Experimental results

formula	diffusion prefactor D0 (measured) [cm²/s]
Fe (δ, for Si)	8
CdTe (effective, at maximum Cd pressure, for Ge, 903 to 1203 K)	1.28e-08